Measured properties

BaSi2O5 (orthorhombic) by measurement -> unit cell b = 7.681 Å
Li9Ga3(P2O7)3(PO4)2 (trigonal) by measurement -> unit cell a = 9.643 Å
Se (A8 (stable form), 298 K) by measurement -> unit cell a = 4.366 Å, c = 4.959 Å
PrSi by measurement -> unit cell a = 8.29 Å, b = 3.94 Å, c = 5.94 Å
Ni3Si2 (orthorhombic) by measurement -> unit cell a = 12.24 Å, b = 10.81 Å, c = 6.93 Å
Mg3Ca(CO3)4 (huntite) by measurement -> unit cell a = 9.505 Å, c = 7.821 Å
Cu4CoGe2S7 (monoclinic) by measurement -> unit cell a = 11.728 Å, b = 5.34 Å, c = 8.331 Å
TiO2 (brookite, 298 K) by measurement -> unit cell c = 5.16 Å